Measured properties

Ho0.2Gd0.8Al2 (in a field of 19 kOe) was studied experimentally, and its Curie temperature equals 145 K.

GdRh4B4 was studied experimentally, and its Curie temperature equals 5.8 K.

As measured, Tb3Fe5O12 (garnet) is found to have a Curie temperature of 568 K.

La0.5Pr0.5Fe10.7Co0.8Si1.5 (Fm-3c, NaZn13 type) was studied experimentally, and its Curie temperature equals 272 K.

As measured, NpFe2 (polycrystal, Laves phase, approximate) is found to have a Curie temperature of 500 K.

Pr2Ni7 was studied experimentally, and its Curie temperature equals 85 K.

As measured, Er0.333Fe0.067Al0.600 is found to have a Curie temperature of 16 K.

As measured, Fe1.44Cr1.12Ti0.44O4 (magnetic transition from sharp drop of magnetisation on warming) is found to have a Curie temperature of 140 K.

As measured, HoRh4B4 (polycrystal) is found to have a Curie temperature of 6.4 K.

MnPt3 (Pm-3m, Cu3Au type, ordered state) was studied experimentally, and its Curie temperature equals 370 K.

GdNi2 (Fd-3m, polycrystal, MgCu2 type) was studied experimentally, and its Curie temperature equals 78 K.

As measured, Ba3Zn2Fe24O41 (P63/mmc, Z-type hexaferrite) is found to have a Curie temperature of 633 K.